Experimental results

Task: give the experimental result for Cu2SnS3 (6.1e+17 carriers per cm³, p-type, 298 K).
Answer: Seebeck coefficient 467 μV/K

Task: give the experimental result for Cs8Na16Si136 (Fd-3m, clathrate-II, 298 K).
Answer: Seebeck coefficient -29 μV/K